Laboratory data

As measured, ZnO is found to have a bulk modulus of 144 GPa.
UGa3 (Pm-3m, AuCu3 type) was studied experimentally, and its bulk modulus equals 99 GPa.